The band gap is 0 eV for TmMo₆S₈ and 0 eV for molybdenum mononitride.